## YBa2Cu3O7 (O(3)-Y distance, E parallel to a, for Y-O, 90 K)
Experimental results
bond length: 2.36 Å

## Zn2P2O7 (C2/c, α, to bridging oxygen, second (staggered) anion, for P-O, 298 K)
Experimental results
bond length: 1.57 Å

## Rh (for Rh-Rh, 298 K)
Experimental results
bond length: 2.689 Å

## LiLuGeO4 (Pnma, olivine type, average over GeO4 tetrahedron, for Ge-O)
Experimental results
bond length: 1.753 Å

## Ni2SiO4 (liebenbergite (olivine), mean of six, M2 site, for Ni-O)
Experimental results
bond length: 2.1 Å

## MgNd2TiO6 (P21/c, powder, monoclinic perovskite, shortest of eight distances, for Nd-O)
Experimental results
bond length: 2.35 Å

## CaAl2Si2O8 (primitive anorthite, shortest cation-oxygen distance, Ca(z) site, for Ca-O)
Experimental results
bond length: 2.333 Å

## TlMnF3 (for Mn-F)
Experimental results
bond length: 2.125 Å

## S4N2 (P42nm, for S-S, 278 K)
Experimental results
bond length: 2.055 Å

## KCl0.8Br0.2 (for K-Br, 80 K)
Experimental results
bond length: 3.195 Å

## LaSb (Fm-3m, NaCl type, for La-Sb)
Experimental results
bond length: 3.24 Å

## NiWO4 (wolframite, four shorter bonds of distorted octahedron, for W-O)
Experimental results
bond length: 1.79 Å